Al2O3 (ceramic, at 1e+06 nm, at 300 GHz, partly sample-dependent) by measurement -> refractive index 3.1